- K: heat of fusion (experimental) 2.353 kJ/mol